{"formula": "Al2O3 (ceramic, 99.5% alumina)", "source": "lab-measured", "Poisson's ratio": 0.22}
{"formula": "SiC (ceramic, hot isostatically pressed)", "source": "lab-measured", "Poisson's ratio": 0.16}
{"formula": "KBr (Fm-3m, rock salt, Hill average of single-crystal constants, 293 K)", "source": "lab-measured", "Poisson's ratio": 0.272}
{"formula": "In (I4/mmm, tetragonal, In type)", "source": "lab-measured", "Poisson's ratio": 0.45}
{"formula": "MnO (Fm-3m, rock salt, Hill average from single-crystal constants, 296 K)", "source": "lab-measured", "Poisson's ratio": 0.299}
{"formula": "Y3Al5O12 (Nd-doped laser crystal)", "source": "lab-measured", "Poisson's ratio": 0.25}
{"formula": "MgF2 (P42/mnm)", "source": "lab-measured", "Poisson's ratio": 0.269}
{"formula": "TiB2 (ceramic, 6.0 um grains, density 4.46 g/cm3)", "source": "lab-measured", "Poisson's ratio": 0.1}
{"formula": "C (amorphous, glassy carbon, glassy carbon grade GC20)", "source": "lab-measured", "Poisson's ratio": 0.17}
{"formula": "BP (F-43m)", "source": "lab-measured", "Poisson's ratio": 0.19}
{"formula": "MgO (Fm-3m, rock salt, Hill average of single-crystal constants, 300 K)", "source": "lab-measured", "Poisson's ratio": 0.185}
{"formula": "Fe (polycrystal, 293 K)", "source": "lab-measured", "Poisson's ratio": 0.28}
{"formula": "Al (polycrystal, sheet)", "source": "lab-measured", "Poisson's ratio": 0.35}
{"formula": "Al (298 K)", "source": "lab-measured", "Poisson's ratio": 0.32}
{"formula": "W (298 K)", "source": "lab-measured", "Poisson's ratio": 0.29}
{"formula": "SiC (ceramic, ceramic of density 3.10 g/cm3, not fully dense)", "source": "lab-measured", "Poisson's ratio": 0.19}